{"formula": "FeO(OH) (powder, akaganeite (β), doublet D2, Cl-containing, undoped, sample Aka-0.10, for Fe, 298 K)", "source": "experimental", "quadrupole splitting [mm/s]": 0.95}
{"formula": "Cu3(Fe(CN)6)2 (for Fe, 80 K)", "source": "experimental", "quadrupole splitting [mm/s]": 0.75}
{"formula": "KFe3(SO4)2(OH)6 (powder, jarosite, natural jarosite, sample also contains clay and quartz, for Fe, 298 K)", "source": "experimental", "quadrupole splitting [mm/s]": 1.2}
{"formula": "Fe(OH)3 (for Fe)", "source": "experimental", "quadrupole splitting [mm/s]": 0.65}
{"formula": "Rb2RuCl5(NO) (for Ru, 4.2 K)", "source": "experimental", "quadrupole splitting [mm/s]": 0.24}
{"formula": "CuFe6(PO4)4(OH)8(H2O)4 (chalcosiderite, Fe3+, M3 site, 38% area, natural mineral, for Fe, 298 K)", "source": "experimental", "quadrupole splitting [mm/s]": 0.43}
{"formula": "SrFe2Cr10O19 (2b site, paramagnetic, for Fe, 295 K)", "source": "experimental", "quadrupole splitting [mm/s]": 2.25}
{"formula": "KAl3Si3O10(OH)2 (muscovite, Fe2+ impurity, second doublet, typical value, for Fe, 298 K)", "source": "experimental", "quadrupole splitting [mm/s]": 2.2}
{"formula": "CsSn2ClBr4 (for Sn, 80 K)", "source": "experimental", "quadrupole splitting [mm/s]": 0.92}
{"formula": "Nd3Fe24.5Cr4.5 (Fe site group 4 of 5, for Fe, 4.2 K)", "source": "experimental", "quadrupole splitting [mm/s]": 0.05}
{"formula": "FeOOH (lepidocrocite, for Fe, 77 K)", "source": "experimental", "quadrupole splitting [mm/s]": 0.55}
{"formula": "AlFeF5(H2O)2 (Fe2+, single-site fit, for Fe, 293 K)", "source": "experimental", "quadrupole splitting [mm/s]": 2.4}